Measured properties

Measurements on CeHg (Pm-3m, CsCl type, for Ce) yield an effective paramagnetic moment of 2.73 μB.

Measurements on UGe2 (ZrSi2 type, for U, along c) yield an effective paramagnetic moment of 2.5 μB.

Measurements on VBr2 (P-3m1, CdI2 type, for V, 300 K) yield an effective paramagnetic moment of 2.8 μB.

By experiment, one obtains for K2TcCl6 (from Curie-Weiss law, for Tc) an effective paramagnetic moment of 4.3 μB.

By experiment, one obtains for NdN (for Nd) an effective paramagnetic moment of 4 μB.

By experiment, one obtains for KMnF4 (for Mn) an effective paramagnetic moment of 4.87 μB.

Measurements on YbCo2Zn20 (Curie-Weiss fit above 2 K, for Yb) yield an effective paramagnetic moment of 4.3 μB.

By experiment, one obtains for EuSO4 (for Eu) an effective paramagnetic moment of 7.81 μB.